Experimental results

composition, source, magnetic order
CsNiF3, measured, antiferromagnetic
Bi1.95Mn0.05Te3, measured, ferromagnetic
"Zn0.989Fe0.011O (film, sputtered film on Al2O3 (0001), hysteresis at room temperature, 298 K)", measured, ferromagnetic
"LaFeO3 (perovskite, G-type)", measured, antiferromagnetic
BaCdVO(PO4)2 (polycrystal), measured, antiferromagnetic
"HoNiO3 (P21/c, perovskite)", measured, antiferromagnetic
"LaMnO3 (A-type, ferromagnetic layers)", measured, antiferromagnetic
"DyFeO3 (Pnma, orthorhombic distorted perovskite, low temperature; weak ferromagnet above reorientation)", measured, antiferromagnetic
Fe2O3, measured, antiferromagnetic
TmCo2Si2, measured, antiferromagnetic
"HoMo6S8 (Chevrel phase, Ho moments)", measured, ferromagnetic
Cu(NH3)4SO4(H2O) (3-d order below 0.37 K), measured, antiferromagnetic
Pr2Fe14B (along [001]), measured, ferromagnetic
"Y2.5Sm0.5Ga1.2Fe3.8O12 (Ia-3d, garnet)", measured, ferrimagnetic
"Fe2O3 (R-3c, α, hematite, corundum type, canted)", measured, antiferromagnetic
"Cr (distorted spiral, period about 14 unit cells)", measured, antiferromagnetic